When Nb (enthalpy of atomisation at 298 K, 298 K) is measured, the cohesive energy is 721.7 kJ/mol.

When Ca (heat of atomization) is measured, the cohesive energy is 178 kJ/mol.

When Re (sublimation enthalpy at 298 K, 298 K) is measured, the cohesive energy is 774 kJ/mol.

When Tb (heat of sublimation) is measured, the cohesive energy is 393.1 kJ/mol.

Researchers measured Zn (standard enthalpy of atomisation at 298.15 K, 298 K) and found that its cohesive energy is 130.7 kJ/mol.

When Zr (enthalpy of atomisation, 298 K) is measured, the cohesive energy is 611 kJ/mol.

When Y (enthalpy of atomisation, 298 K) is measured, the cohesive energy is 410 kJ/mol.

Researchers measured Er (standard enthalpy of atomisation from the element's standard state, not 0 K energy) and found that its cohesive energy is 317 kJ/mol.

When Bi (enthalpy of formation of monatomic gas at 298 K, 298.15 K) is measured, the cohesive energy is 207.1 kJ/mol.

Researchers measured W (sublimation enthalpy to monatomic gas at 298 K, 298 K) and found that its cohesive energy is 849.4 kJ/mol.

When Ba (atomisation enthalpy at 298 K, 298 K) is measured, the cohesive energy is 177.8 kJ/mol.

Researchers measured Cd (hcp, enthalpy of formation of monatomic gas) and found that its cohesive energy is 111.9 kJ/mol.

Researchers measured Mg (hcp, atomization enthalpy at 298 K, 298 K) and found that its cohesive energy is 149 kJ/mol.

When Dy (standard enthalpy of atomization, 298 K) is measured, the cohesive energy is 290.4 kJ/mol.

Researchers measured W (sublimation enthalpy at 25 C, 298 K) and found that its cohesive energy is 847.8 kJ/mol.

When K (standard atomisation enthalpy, 298 K) is measured, the cohesive energy is 90 kJ/mol.

Researchers measured Rb (standard enthalpy of atomization at 25 C, most stable form, 298 K) and found that its cohesive energy is 82 kJ/mol.

When C (heat of atomization) is measured, the cohesive energy is 716.68 kJ/mol.

Researchers measured In (enthalpy of atomisation at 298 K, from standard state, 298 K) and found that its cohesive energy is 243 kJ/mol.

When Sc (enthalpy of atomisation at 298 K, 298 K) is measured, the cohesive energy is 381.6 kJ/mol.

Researchers measured Ba (heat of sublimation) and found that its cohesive energy is 185.2 kJ/mol.

Researchers measured Ru (hexagonal, standard enthalpy of atomization at 298 K, 298 K) and found that its cohesive energy is 651 kJ/mol.

When Ru (sublimation enthalpy) is measured, the cohesive energy is 643.1 kJ/mol.

When Cs (standard sublimation enthalpy at 298 K, 298 K) is measured, the cohesive energy is 78.7 kJ/mol.